composition	effective paramagnetic moment (measured) [μB]
TbH2 (polycrystal, for Tb)	9.8
SrCr8Ga4O19 (ceramic, approximate, same value given for whole SrGa12-xCrxO19 series, for Cr)	4
V5O9 (low-temperature phase, between 30 and 135 K, for V)	0.674
Pt0.995Mn0.005 (dilute spin-glass alloy, above freezing temperature, for Mn)	6
MnSO4(HgO)2 (at given temperature, Curie-Weiss law not obeyed, for Mn, 293 K)	5.83
Mn3Zn0.6Co0.4N (Pm-3m, polycrystal, antiperovskite, for Mn)	2.14
KCrS2 (for Cr, 195 to 293 K)	3.9
UAsSe (P4/nmm, PbFCl type, for U)	3.4
CeCd (Pm-3m, CsCl type, sample with excess rare earth, for Ce)	2.2
Mn2As (P4/nmm, tetragonal, for Mn)	2.58
VCl2(H2O)2 (for V, 82 K)	2.09
NdCo2Ge2 (for Nd)	4.09
PuZn2 (Fd-3m, cubic Laves phase (MgCu2 type), modified Curie-Weiss fit, bare value before renormalisation, for Pu)	0.71
CeCuGa3 (I4mm, polycrystal, BaNiSn3 type, modified Curie-Weiss fit above 100 K, for Ce)	2.37
Tb2O3 (body-centered cubic, for Tb)	9.67
Rb2WOCl5 (for W)	1.54